Reported measurements

Researchers measured Al2SiO5 (sillimanite, specific gravity) and found that its density is 3.24 g/cm³. Researchers measured UO3 (γ, orthorhombic) and found that its density is 7.8 g/cm³. When Cu11In9 (C2/m, CuAl type, X-ray density) is measured, the density is 8.61 g/cm³. When MoO3 (orthorhombic) is measured, the density is 4.71 g/cm³. When WC (hexagonal, theoretical) is measured, the density is 15.77 g/cm³. When MnS2 (hauerite, natural mineral, specific gravity, 2.62% Fe) is measured, the density is 3.47 g/cm³. When IBr (Cmc21, 273 K) is measured, the density is 4.4157 g/cm³. Researchers measured Al6Si2O13 and found that its density is 3.17 g/cm³. When Co3C is measured, the density is 8.098 g/cm³. When K2ZrF6 (C2/c, monoclinic) is measured, the density is 3.58 g/cm³. When P4S7 (α, monoclinic, 290 K) is measured, the density is 2.19 g/cm³. Researchers measured RuB1.1 (hexagonal, theoretical density from lattice) and found that its density is 9.38 g/cm³.